Measured properties

formula & method & valence band width [eV] \\
\hline
InP (valence band maximum to lowest Γ6 state, 298 K) & experiment & 11 \\
C60 (total width, approximate) & experiment & 23 \\